Measured properties

Task: give the experimental result for NaAlSi2O6 (at 589 nm, jadeite, mean of highest and lowest indices).
Answer: refractive index 1.65

Q: What refractive index has been measured for RbCr(SO4)2(H2O)12 (at 589 nm, alum)?
A: 1.4815.

Q: What refractive index has been measured for TiO2 (I41/amd, at 589 nm, anatase, natural mineral)?
A: 2.56.

Task: give the experimental result for Al2O3 (at 1064 nm, Cr-doped (ruby)).
Answer: refractive index 1.76

Task: give the experimental result for Au (film, at 550 nm, indicative, varies with preparation).
Answer: refractive index 0.331

Task: give the experimental result for Na2CaMg5Si8O22F2 (at 589 nm, greatest principal value).
Answer: refractive index 1.622

Task: give the experimental result for LiMn0.4Fe0.6PO4 (at 589 nm, triphylite, middle principal value).
Answer: refractive index 1.689

Q: What refractive index has been measured for Na2SO4(H2O)10 (at 589 nm, mirabilite, least principal value)?
A: 1.393.

Task: give the experimental result for PbS.
Answer: refractive index 4.2

Task: give the experimental result for Ca7(PO4)2(SiO4)2 (at 589 nm, nagelschmidtite, middle principal value).
Answer: refractive index 1.652

Q: What refractive index has been measured for BaAl12O19 (at 589 nm, middle principal value)?
A: 1.702.

Task: give the experimental result for MnCl2(H2O)4 (at 589 nm, monoclinic, anisotropic crystal).
Answer: refractive index 1.575